[measured] InP (cubic): bulk modulus = 71 GPa
[measured] TiO2 (P42/mnm, rutile, isothermal, K' fixed at 7, 298 K): bulk modulus = 216 GPa
[measured] Cd (isothermal): bulk modulus = 45 GPa
[measured] NH4ClO4 (orthorhombic, third-order Birch-Murnaghan fit to 3 GPa): bulk modulus = 13 GPa
[measured] ZrSiO4 (zircon, adiabatic, nonmetamict, 298 K): bulk modulus = 228 GPa
[measured] Al2O3 (R-3c, α-Al2O3, isothermal, Hill average of single-crystal constants, 300 K): bulk modulus = 251 GPa
[measured] Fe3O4 (magnetite, isothermal, pressure derivative assumed 4): bulk modulus = 186 GPa
[measured] Ag0.9378Pd0.0622 (298 K): bulk modulus = 106 GPa
[measured] Ar (solid, 4 K): bulk modulus = 2.9 GPa
[measured] CaMgSi2O6 (C2/c, diopside, 300 K): bulk modulus = 114 GPa
[measured] Pd (293 K): bulk modulus = 182 GPa
[measured] Mg0.6Fe0.4O (powder, magnesiowüstite, isothermal): bulk modulus = 157 GPa
[measured] FeS2 (Pa-3, pyrite): bulk modulus = 148 GPa
[measured] Sc (298 K): bulk modulus = 55 GPa
[measured] NaAlSi2O6 (isothermal; approximate composition): bulk modulus = 125 GPa
[measured] Mn3Al2(SiO4)3 (spessartine, from measured single-crystal elastic constants): bulk modulus = 172 GPa
[measured] H2O (ice, isothermal): bulk modulus = 8.6 GPa
[measured] Ti2O3 (R-3c, α-Al2O3 type, isothermal, Hill average of single-crystal constants, 296 K): bulk modulus = 206 GPa
[measured] Rb (cubic, 298 K): bulk modulus = 2.6 GPa
[measured] BaO (Fm-3m, halite, isothermal, K' fixed at 5.7, 298 K): bulk modulus = 66 GPa
[measured] LiBr (cubic, from single-crystal elastic constants, 295 K): bulk modulus = 26 GPa
[measured] RbI (180 K): bulk modulus = 12 GPa
[measured] Cr2FeO4 (cubic, from single-crystal elastic constants, 293 K): bulk modulus = 203 GPa
[measured] Sm (rhombohedral): bulk modulus = 33 GPa
[measured] MgCO3 (R-3c, magnesite, adiabatic, 298 K): bulk modulus = 114 GPa
[measured] Ti3GeC2: bulk modulus = 169 GPa
[measured] Ti0.731Nb0.224Zr0.019Ta0.007O0.019 (Im-3m, β (bcc)): bulk modulus = 113 GPa
[measured] Mg0.75Fe0.25Al2O4 (Fd-3m, spinel, adiabatic): bulk modulus = 199 GPa
[measured] Mg2SiO4 (wadsleyite, isothermal, anhydrous): bulk modulus = 174 GPa
[measured] Mo (isothermal): bulk modulus = 266 GPa
[measured] NaCl (Fm-3m, B1, 298 K): bulk modulus = 24 GPa
[measured] Fe7C3 (powder, ferromagnetic, K' fixed at 4): bulk modulus = 201 GPa